Experimental results

As measured, MnAs (P63/mmc, NiAs type, approximate, for Mn) is found to have an effective paramagnetic moment of 4.9 μB. As measured, CeC2 (for Ce) is found to have an effective paramagnetic moment of 2.4 μB. GdBa2Cu3O7 (oxygen deficiency delta unspecified; Curie-Weiss fit, for Gd) was studied experimentally, and its effective paramagnetic moment equals 8.05 μB. UAsTe (I4/mmm, UGeTe type, for U) was studied experimentally, and its effective paramagnetic moment equals 3.3 μB. YbCuGe (Curie-Weiss fit above 100 K, for Yb, along c) was studied experimentally, and its effective paramagnetic moment equals 4.43 μB. As measured, CsTi(SO4)2(H2O)12 (for Ti, 300 K) is found to have an effective paramagnetic moment of 1.84 μB. HoAl1.92Ni0.08 (for Ho) was studied experimentally, and its effective paramagnetic moment equals 10.7 μB. As measured, Ho2(SO4)3(H2O)8 (for Ho, 298 K) is found to have an effective paramagnetic moment of 10.3 μB. Dy2O3 (for Dy) was studied experimentally, and its effective paramagnetic moment equals 10.6 μB. CoAl0.4Rh1.6O4 (spinel, for Co) was studied experimentally, and its effective paramagnetic moment equals 4.5 μB. PrBi (Fm-3m, NaCl type, for Pr) was studied experimentally, and its effective paramagnetic moment equals 3.52 μB. As measured, Na3FeF6 (for Fe) is found to have an effective paramagnetic moment of 5.95 μB. SrCrO3 (Pm-3m, cubic perovskite, fit above 150 K, high-pressure synthesised, for Cr) was studied experimentally, and its effective paramagnetic moment equals 2.98 μB. As measured, PuAl2 (Fd-3m, MgCu2 type, for Pu) is found to have an effective paramagnetic moment of 1 μB. IrO2 (from susceptibility, for Ir) was studied experimentally, and its effective paramagnetic moment equals 0.7 μB. As measured, RbVCl3 (CsNiCl3 type, temperature-dependent, antiferromagnetic exchange, for V, 298 K) is found to have an effective paramagnetic moment of 1.85 μB. As measured, ErNiAl (P-62m, powder, Fe2P type, for Er) is found to have an effective paramagnetic moment of 9.8 μB. GdAl1.76Ni0.24 (for Gd) was studied experimentally, and its effective paramagnetic moment equals 8.34 μB. Tb0.2Gd0.8Al2 (average over both rare earths) was studied experimentally, and its effective paramagnetic moment equals 8.36 μB. Ba2PrBiO6 (C2/m, polycrystal, monoclinic double perovskite, fit above 200 K, 1 T, for Pr) was studied experimentally, and its effective paramagnetic moment equals 3.15 μB. NdCo4P8Ge4 (Im-3, filled skutterudite, for Nd) was studied experimentally, and its effective paramagnetic moment equals 2.59 μB. Nb2Co4O9 (ordered corundum, for Co) was studied experimentally, and its effective paramagnetic moment equals 4.91 μB. As measured, FeF2 (P42/mnm, rutile, Curie-Weiss fit above 100 K, for Fe) is found to have an effective paramagnetic moment of 5.56 μB. Cs2CrOCl5 (Fm-3m, K2PtCl6 type, from Curie-Weiss fit, for Cr) was studied experimentally, and its effective paramagnetic moment equals 1.8 μB. MgMnF6 (R-3, LiSbF6 type, for Mn) was studied experimentally, and its effective paramagnetic moment equals 3.9 μB. As measured, TbH2.97 (polycrystal, for Tb) is found to have an effective paramagnetic moment of 9.7 μB. As measured, MnF2 (for Mn) is found to have an effective paramagnetic moment of 5.91 μB. As measured, HoZn2 (Imma, KHg2 type, for Ho) is found to have an effective paramagnetic moment of 9.71 μB. MnSe0.6Te0.4 (Fm-3m, NaCl type, approximate, for Mn) was studied experimentally, and its effective paramagnetic moment equals 5.13 μB. As measured, EuTiO3 (powder, CaTiO3 type (perovskite), for Eu) is found to have an effective paramagnetic moment of 7.7 μB. As measured, LaAlO3 (dilute Fe(III) on Al site, extrapolated to infinite dilution, for Fe) is found to have an effective paramagnetic moment of 6 μB. As measured, Cs2CuCl4 (tetragonal, field perpendicular to c, for Cu) is found to have an effective paramagnetic moment of 1.96 μB.